Q: What thermal conductivity has been measured for ZnS (298 K)?
A: 25 W/(m K).

Task: give the experimental result for Ir (1500 K).
Answer: thermal conductivity 111 W/(m K)

Task: give the experimental result for Ca0.1Zr0.9O1.9 (ceramic, 800 K).
Answer: thermal conductivity 1.5 W/(m K)

Q: What thermal conductivity has been measured for U0.80Pu0.20O2 (700 K)?
A: 4.9 W/(m K).

Task: give the experimental result for Nb (293 K).
Answer: thermal conductivity 52 W/(m K)

Q: What thermal conductivity has been measured for C (diamond, abrasive grain)?
A: 2470 W/(m K).

Task: give the experimental result for GaN (film, MOVPE lateral overgrowth, lowest dislocation density, in the basal plane, 80 K).
Answer: thermal conductivity 1000 W/(m K)

Q: What thermal conductivity has been measured for Al (298 K)?
A: 235 W/(m K).

Q: What thermal conductivity has been measured for CaF2 (Fm-3m, doped with 1% Yb, 300 K)?
A: 6 W/(m K).

Q: What thermal conductivity has been measured for Ag (over 99.98% pure, 83.15 K)?
A: 426 W/(m K).

Q: What thermal conductivity has been measured for Ta (bcc, 773 K)?
A: 67 W/(m K).

Task: give the experimental result for TiC (Fm-3m, NaCl type, 298 K).
Answer: thermal conductivity 20 W/(m K)